Measured properties

Researchers measured SrSO4 (at 589 nm, celestine, orthorhombic) and found that its refractive index is 1.624.
When PbF2 (film, near-infrared) is measured, the refractive index is 1.71.
When KH2PO4 (at 529.1 nm, in the basal plane) is measured, the refractive index is 1.5123.
When Ge (at 10000 nm, approximate; source says most values are at 10 um) is measured, the refractive index is 4.